[experimental] InAs (4 K): linear thermal expansion coefficient = 0.00025 10⁻⁶/K
[experimental] MgO (ceramic, mean): linear thermal expansion coefficient = 12.9 10⁻⁶/K
[experimental] Al6Si2O13 (mullite, mean, 298 to 1273 K): linear thermal expansion coefficient = 5.1 10⁻⁶/K
[experimental] Cu (83 to 273 K): linear thermal expansion coefficient = 13.95 10⁻⁶/K
[experimental] CaO (298 to 1773 K): linear thermal expansion coefficient = 15.25 10⁻⁶/K
[experimental] BeO (ceramic, 298 K): linear thermal expansion coefficient = 4.6 10⁻⁶/K
[experimental] Zn (in the basal plane, 20 K): linear thermal expansion coefficient = -2.05 10⁻⁶/K
[experimental] Pu2C3: linear thermal expansion coefficient = 14.8 10⁻⁶/K
[experimental] Rh (Fm-3m, cubic close packed, 773 K): linear thermal expansion coefficient = 9.8 10⁻⁶/K
[experimental] V (283 to 333 K): linear thermal expansion coefficient = 8.96 10⁻⁶/K
[experimental] Ge (Fd-3m, diamond, 300 K): linear thermal expansion coefficient = 5.9 10⁻⁶/K
[experimental] YVO4 (I41/amd, zircon, along a, 300 to 943 K): linear thermal expansion coefficient = 3.1 10⁻⁶/K